Reported measurements

composition & method & Debye temperature [K] \\
\hline
Ti0.9064Cr0.0936 (Im-3m, β (bcc), from VRH-averaged elastic constants, brine quenched, elastic) & experiment & 334 \\
MgFeSiO4 (Fd-3m, spinel (γ), mean over 350-700 K, from heat capacity, calorimetric, 350 to 700 K) & experiment & 864 \\
Li (mostly from low-temperature calorimetry) & experiment & 344 \\
Hg (solid, effective value at T near half the Debye temperature, calorimetric) & experiment & 100 \\
CaF2 (calorimetric) & experiment & 479 \\
Mg (elastic) & experiment & 363 \\
NaI (approximate high-temperature limit, calorimetric) & experiment & 195 \\
Mo (at T about half the Debye temperature, calorimetric) & experiment & 375 \\
USn3 (Pm-3m, Cu3Au type, calorimetric) & experiment & 196 \\
La1.85Sr0.15CuO4 (calorimetric) & experiment & 372 \\
Si (Fd-3m, diamond) & experiment & 690 \\
Y (hexagonal, low-temperature value) & experiment & 256 \\
Dy (elastic) & experiment & 183 \\
U (α, orthorhombic, from specific heat between θ/2 and θ, calorimetric) & experiment & 160 \\
Ni (Fm-3m, fcc) & experiment & 465 \\
Mg1.8Fe0.2SiO4 (olivine, elastic, 300 K) & experiment & 731 \\
Zn (hexagonal, calculated from elastic constants, elastic) & experiment & 332.5 \\
Na (bcc) & experiment & 150 \\
Ba8Zn7.74Ge36.74Sn1.52 (type-I clathrate, resistivity) & experiment & 200 \\
Tl4PbTe3 (polycrystal, hot-pressed) & experiment & 120 \\
CoF2 (P42/mnm, rutile, from Hill average sound velocities at room temperature, elastic, 298 K) & experiment & 422.5 \\
Nb0.6Re0.1Zr0.1Hf0.1Ti0.1 (bcc, calorimetric) & experiment & 240 \\
Zn (calorimetric, 0 K) & experiment & 316 \\
La84Ga16 (amorphous, calorimetric) & experiment & 110 \\